Experimental results

Q: What heat of fusion has been measured for WCl6?
A: 7.7 kJ/mol.

Task: give the experimental result for K.
Answer: heat of fusion 2.3 kJ/mol

Task: give the experimental result for InSb (cubic).
Answer: heat of fusion 48 kJ/mol

Q: What heat of fusion has been measured for SF6 (I)?
A: 5 kJ/mol.

Task: give the experimental result for GeI2.
Answer: heat of fusion 33 kJ/mol

Q: What heat of fusion has been measured for CaCl2?
A: 28 kJ/mol.

Task: give the experimental result for Cu.
Answer: heat of fusion 13 kJ/mol

Q: What heat of fusion has been measured for RbCl (cubic)?
A: 24 kJ/mol.

Task: give the experimental result for Zn (hcp).
Answer: heat of fusion 7.3 kJ/mol

Task: give the experimental result for Cr(NO3)3(H2O)9.
Answer: heat of fusion 78 kJ/mol

Task: give the experimental result for CdCl2 (hexagonal).
Answer: heat of fusion 30 kJ/mol

Task: give the experimental result for NaBO2 (hexagonal).
Answer: heat of fusion 34 kJ/mol

Q: What heat of fusion has been measured for Cs (Im-3m, bcc)?
A: 2.1 kJ/mol.

Q: What heat of fusion has been measured for MgF2 (P42/mnm, rutile)?
A: 58 kJ/mol.

Task: give the experimental result for La.
Answer: heat of fusion 6.2 kJ/mol

Q: What heat of fusion has been measured for Dy (cubic)?
A: 11 kJ/mol.

Task: give the experimental result for B2O3.
Answer: heat of fusion 24 kJ/mol

Q: What heat of fusion has been measured for Mn (δ)?
A: 13 kJ/mol.

Q: What heat of fusion has been measured for Cs?
A: 2.2 kJ/mol.

Q: What heat of fusion has been measured for Y?
A: 11 kJ/mol.

Task: give the experimental result for N2O (solid).
Answer: heat of fusion 6.5 kJ/mol

Task: give the experimental result for BeCl2 (α).
Answer: heat of fusion 8.7 kJ/mol

Task: give the experimental result for ZnCl2 (tetragonal).
Answer: heat of fusion 10 kJ/mol

Q: What heat of fusion has been measured for Sb?
A: 20 kJ/mol.

Q: What heat of fusion has been measured for Cu?
A: 13 kJ/mol.

Q: What heat of fusion has been measured for Al?
A: 11 kJ/mol.

Task: give the experimental result for As2Te3 (monoclinic).
Answer: heat of fusion 47 kJ/mol